Laboratory data

Experiment gives Ca6Al2N6 (monoclinic) a monoclinic angle β of 94 °.

Experiment gives CrTa2O6 (monoclinic trirutile) a monoclinic angle β of 91 °.

Experiment gives Ca2NbFeO6 (monoclinic perovskite, simple perovskite subcell) a monoclinic angle β of 91 °.

Experiment gives Hg3Te2UCl6 (monoclinic) a monoclinic angle β of 92 °.

Experiments find that Na0.8Ti4O8 has a monoclinic angle β of 107 °.

Experiment gives Na2H2Si4O10(H2O)4 (makatite, synthetic) a monoclinic angle β of 91 °.

Experiment gives Mg2Al4SiO10 (sapphirine-2M) a monoclinic angle β of 110 °.

Experiments find that Cr4(OH)6(NH3)12(S2O6)3(H2O)4 (P21/n setting) has a monoclinic angle β of 99 °.

Experiments find that V41Ni36Si23 (I) has a monoclinic angle β of 100 °.

Experiment gives Ca(N3)2(H2O)1.5 a monoclinic angle β of 107 °.

Experiments find that Mg2La4Ti3Si4O22 (perrierite) has a monoclinic angle β of 114 °.

Experiment gives RbZn(HSeO3)2Cl (monoclinic) a monoclinic angle β of 104 °.